[measured] SiO2 (amorphous, for H2O): activation energy of diffusion = 71 kJ/mol
[measured] Al0.711Zn0.289 (polycrystal, for Zn, 588 to 611 K): activation energy of diffusion = 105 kJ/mol
[measured] Cu (for Fe, 989 to 1329 K): activation energy of diffusion = 213 kJ/mol
[measured] ZrO2 (cubic, cubic zirconia, for Zr): activation energy of diffusion = 423 kJ/mol
[measured] Mo (for S, 2493 to 2743 K): activation energy of diffusion = 422.9 kJ/mol
[measured] Zr (polycrystal, β, low-energy term of two-exponential fit, for Zr, 1173 to 2023 K): activation energy of diffusion = 115.97 kJ/mol
[measured] Co0.6Fe0.4 (fcc, interdiffusion, for Co-Fe, 1273 to 1673 K): activation energy of diffusion = 217.3 kJ/mol
[measured] Th0.94U0.06O2 (99.5% dense, irradiated to 1e24 fission/m3, for Cs, 1473 to 1773 K): activation energy of diffusion = 463 kJ/mol
[measured] Al0.9503Zn0.0211Mg0.0286 (polycrystal, for Zn, 688 to 848 K): activation energy of diffusion = 115.1 kJ/mol
[measured] Fe (γ, for N): activation energy of diffusion = 170 kJ/mol
[measured] Na (for In, 293 to 363 K): activation energy of diffusion = 48.7 kJ/mol
[measured] TiO2 (P42/mnm, rutile, for O, along c, 1150 to 1450 K): activation energy of diffusion = 251 kJ/mol
[measured] MgAl2O4 (volume diffusion, extrinsic, for Cr): activation energy of diffusion = 337 kJ/mol
[measured] Fe (γ, interdiffusion, 0 to 0.83 at% Mo, for Mo, 1423 to 1538 K): activation energy of diffusion = 247 kJ/mol
[measured] Zr0.9897Nb0.0103 (for Nb, 1173 to 1473 K): activation energy of diffusion = 128.1 kJ/mol
[measured] Fe (fcc, self-diffusion, for Fe): activation energy of diffusion = 279 kJ/mol
[measured] Al0.2083Ni0.7416Ti0.0501 (for Ni, 1173 to 1573 K): activation energy of diffusion = 259.7 kJ/mol
[measured] NiO (for Fe, 1273 to 1473 K): activation energy of diffusion = 193.4 kJ/mol
[measured] Al0.9727Cu0.0069Zn0.0204 (polycrystal, for Zn, 714 to 854 K): activation energy of diffusion = 116.9 kJ/mol
[measured] Fe (ferrite (α, bcc), for N): activation energy of diffusion = 73 kJ/mol
[measured] W (Im-3m, bcc, for W): activation energy of diffusion = 586 kJ/mol
[measured] Co (for Co, 1373 to 1673 K): activation energy of diffusion = 275 kJ/mol
[measured] CuAl2 (film, θ, from interdiffusion in Cu-Al thin-film double layers, for Cu, 433 to 523 K): activation energy of diffusion = 135 kJ/mol
[measured] RbAg4I5 (I, for Ag): activation energy of diffusion = 8.2 kJ/mol